Reported measurements

[lab-measured] Fe2O3 (298 K): formation enthalpy = -195 kcal/mol
[lab-measured] GaAsO4 (298 K): formation enthalpy = -241 kcal/mol